{"formula": "CdTe (0 K)", "source": "experimental", "band gap [eV]": 1.6}
{"formula": "CuGaSe2 (I-42d, chalcopyrite)", "source": "experimental", "band gap [eV]": 1.6}
{"formula": "CuGaSe2 (chalcopyrite, direct, approximate)", "source": "experimental", "band gap [eV]": 1.7}
{"formula": "S (direct)", "source": "experimental", "band gap [eV]": 2.6}